Measured properties

Task: give the experimental result for LiCd3 (hcp, disordered).
Answer: unit cell a = 3.086 Å, c = 4.899 Å